{"formula": "LaFe11.6Si1.4H1.6 (first-order transition, zero field, on heating)", "source": "measured", "Curie temperature [K]": 329}
{"formula": "YFe0.9Mn0.1O3 (weak ferromagnet (canted antiferromagnet))", "source": "measured", "Curie temperature [K]": 592}
{"formula": "Ni52Mn24Ga24", "source": "measured", "Curie temperature [K]": 350}
{"formula": "Ni52Mn25Ga23 (Fm-3m, L2_1 austenite)", "source": "measured", "Curie temperature [K]": 358}
{"formula": "Bi2Se3 (film, doped with 5.2% Cr)", "source": "measured", "Curie temperature [K]": 20}
{"formula": "La0.85Sr0.15Mn0.875Ga0.125O3 (ceramic, rhombohedral, as-sintered, oxygen excess (O3+γ))", "source": "measured", "Curie temperature [K]": 158}
{"formula": "Mn3In (I-43m, gamma-brass (D8_2) type)", "source": "measured", "Curie temperature [K]": 583}
{"formula": "YFe2 (crystalline, not amorphous)", "source": "measured", "Curie temperature [K]": 535}
{"formula": "Nd0.5Sr0.5MnO3 (perovskite, ferromagnetic metal between 160 K and Tc; antiferromagnetic charge-ordered below)", "source": "measured", "Curie temperature [K]": 255}
{"formula": "SrRuO3 (Pnma, perovskite)", "source": "measured", "Curie temperature [K]": 160}
{"formula": "Fe2Cr0.98Mn0.02Al (B2 type, disordered)", "source": "measured", "Curie temperature [K]": 378}
{"formula": "Fe0.738Si0.172Al0.090", "source": "measured", "Curie temperature [K]": 753}
{"formula": "Rh2MnPb (L21)", "source": "measured", "Curie temperature [K]": 338}
{"formula": "LaMnO3.07 (polycrystal, orthorhombic perovskite, cation-deficient)", "source": "measured", "Curie temperature [K]": 160}
{"formula": "Zr0.9Hf0.1Zn2 (approximate)", "source": "measured", "Curie temperature [K]": 11}
{"formula": "Ca(Cu0.78Mn0.22)3Mn4O12 (Im-3, perovskite-like)", "source": "measured", "Curie temperature [K]": 350}
{"formula": "Co0.509Al0.491", "source": "measured", "Curie temperature [K]": 13}
{"formula": "Gd6Fe23 (crystalline compound)", "source": "measured", "Curie temperature [K]": 659}
{"formula": "Fe2.19N (ε)", "source": "measured", "Curie temperature [K]": 167}
{"formula": "CoFe2O4 (bulk)", "source": "measured", "Curie temperature [K]": 793}
{"formula": "Ba2Co2Fe12O22 (ferroxplana)", "source": "measured", "Curie temperature [K]": 613}
{"formula": "UP0.50S0.50", "source": "measured", "Curie temperature [K]": 150}
{"formula": "Ba2MnUO6 (Fm-3m)", "source": "measured", "Curie temperature [K]": 55}
{"formula": "Co (rounded value)", "source": "measured", "Curie temperature [K]": 1400}
{"formula": "Yb2Fe17 (P63/mmc, Th2Ni17 type)", "source": "measured", "Curie temperature [K]": 280}
{"formula": "Mn47.0Ni41.8Sn11.2 (powder, martensite, as-prepared, main phase of two-phase Mn50Ni40Sn10, at 0.1 T)", "source": "measured", "Curie temperature [K]": 144}
{"formula": "Dy (ferro- or ferrimagnetic to antiferromagnetic transition on heating)", "source": "measured", "Curie temperature [K]": 85}
{"formula": "Fe2.4Mn0.6P", "source": "measured", "Curie temperature [K]": 680}
{"formula": "SrTi2Zn2Fe10O22 (ceramic, Y-type hexaferrite)", "source": "measured", "Curie temperature [K]": 334}
{"formula": "Eu0.88Fe4Sb12 (Im-3, filled skutterudite, onset of magnetic order)", "source": "measured", "Curie temperature [K]": 82}
{"formula": "TmTiO3 (ferrimagnetic, collinear)", "source": "measured", "Curie temperature [K]": 58}
{"formula": "Mn3In (Cu5Zn8 type, gamma-brass)", "source": "measured", "Curie temperature [K]": 583}